According to lab measurements, Zn0.35Ni0.65O (Fm-3m, film, NaCl structure, O 1s, sputtered film on quartz, C 1s at 284.8 eV, for O) has a core-level binding energy of 529.7 eV.
In the laboratory, Lu2O3 (4d5/2, for Lu) shows a core-level binding energy of 195 eV.
According to lab measurements, KF (3p, for K) has a core-level binding energy of 17.4 eV.
In the laboratory, KNO3 (2p3/2, C 1s = 285.0 eV reference, for K) shows a core-level binding energy of 293.2 eV.
In the laboratory, Rb (3p1/2, for Rb) shows a core-level binding energy of 248.7 eV.
In the laboratory, Al (film, Al 2p, metallic Al within sputtered AlN layer, for Al) shows a core-level binding energy of 72.4 eV.
In the laboratory, BaWO4 (powder, 3d3/2, for Ba) shows a core-level binding energy of 794.42 eV.
In the laboratory, WS2 (film, 2p1/2, for S) shows a core-level binding energy of 163.18 eV.
In the laboratory, Ga (3d, for Ga) shows a core-level binding energy of 18.6 eV.
In the laboratory, P (1s, for P) shows a core-level binding energy of 2145.5 eV.
According to lab measurements, PrFeO3 (powder, cubic perovskite, 2p3/2, for Fe) has a core-level binding energy of 710.2 eV.
According to lab measurements, Cs (3d3/2, for Cs) has a core-level binding energy of 740 eV.
In the laboratory, Pr2O3 (3d5/2, for Pr) shows a core-level binding energy of 931 eV.
In the laboratory, Se (3p3/2, for Se) shows a core-level binding energy of 162 eV.
In the laboratory, CuInSe2 (3d5/2, p-type, below sputtered-off oxide layer, for In) shows a core-level binding energy of 444.5 eV.
In the laboratory, RbF (2s1/2, for F) shows a core-level binding energy of 28.8 eV.
In the laboratory, TiN (film, Ti 2p3/2, fitted component of mixed oxynitrided surface layer, for Ti) shows a core-level binding energy of 454.98 eV.
According to lab measurements, C (diamond, C 1s, fitted sp3 component, lapped surface before polishing, for C) has a core-level binding energy of 285.2 eV.
In the laboratory, LiF (1s, for Li) shows a core-level binding energy of 58.8 eV.
In the laboratory, FeTi (2p3/2, relative to Fermi level, for Fe) shows a core-level binding energy of 707 eV.
According to lab measurements, U (5s1/2, relative to Fermi level, for U) has a core-level binding energy of 324 eV.
In the laboratory, Li2CO3 (Li 1s, for Li) shows a core-level binding energy of 55.5 eV.
According to lab measurements, Co (2s, for Co) has a core-level binding energy of 927 eV.
In the laboratory, Tc (3d3/2, for Tc) shows a core-level binding energy of 257.3 eV.
In the laboratory, Zn (L3 (2p3/2), for Zn) shows a core-level binding energy of 1021 eV.
In the laboratory, Al (2s, relative to Fermi level, for Al) shows a core-level binding energy of 117.8 eV.
According to lab measurements, PuO2 (4f5/2 main line, for Pu) has a core-level binding energy of 438.7 eV.
According to lab measurements, In2O3 (film, 3d3/2, for In) has a core-level binding energy of 452.13 eV.
According to lab measurements, Fe2O3 (2p3/2, C 1s set at 284.9 eV, for Fe) has a core-level binding energy of 710.8 eV.
In the laboratory, Yb2O3 (1s, referenced to C 1s at 285.0 eV, for O) shows a core-level binding energy of 529.5 eV.
In the laboratory, As2O3 (3s, for As) shows a core-level binding energy of 208 eV.
According to lab measurements, La0.70Ca0.32CrO3 (ceramic, Cr 2p main peak, approximate, broad mixed-valence peak, as-fractured surface, for Cr) has a core-level binding energy of 577 eV.